Reported measurements

Experiments find that La1.85Sr0.15CuO4 (K2NiF4 type, maximum Tc, composition approximate) has a superconducting temperature of 37 K. Experiments find that YBa2Cu3O6.95 (optimally doped) has a superconducting temperature of 93 K. Experiment gives Nb3Sn (Pm-3n, beta-tungsten) a superconducting temperature of 18 K. Experiments find that PtSi has a superconducting temperature of 0.88 K. Experiments find that Bi2Sr2CuO6 has a superconducting temperature of 12 K. Experiments find that Nb2.93Ge (Pm-3n, film, A15, transition midpoint, sputtered film) has a superconducting temperature of 22 K. Experiment gives SrPd2Ge2 (I4/mmm, ThCr2Si2 type) a superconducting temperature of 3 K. Experiment gives Tl2Ba2CuO6 (annealed in argon at 450-500 C, nonsuperconducting before annealing) a superconducting temperature of 30 K.